Values from experiment

## Ca8(B6O11)3Cl4(H2O)4 (hilgardite)
Experimental results
density: 2.71 g/cm³

## NiTi (Nitinol 55, 55 wt% Ni, 296 K)
Experimental results
density: 6.5 g/cm³

## Te (crystalline, 293 K)
Experimental results
density: 6.24 g/cm³

## Nd0.33NbO3 (perovskite, from unit-cell volume)
Experimental results
density: 5.289 g/cm³